Experimental results

Experiments find that SiO2 (amorphous, for He, 653 to 1307 K) has a diffusion prefactor D0 of 0.00074 cm²/s. Experiment gives Cr0.0202Fe0.9798 (polycrystal, fcc, for Ni) a diffusion prefactor D0 of 0.356 cm²/s.